Task: give the experimental result for Gd2(MoO4)3 (first-order, tetragonal to orthorhombic on cooling).
Answer: ferroelectric Curie temperature 432 K

Q: What ferroelectric Curie temperature has been measured for GeTe (R3m, rhombohedral, approximate; transition to rock salt structure)?
A: 705 K.

Task: give the experimental result for PbFe0.66W0.33O3 (perovskite, relaxor transition, approximate).
Answer: ferroelectric Curie temperature 180 K

Q: What ferroelectric Curie temperature has been measured for Ba0.6Sr0.4TiO3 (ceramic, cubic-tetragonal transition, on heating)?
A: 273 K.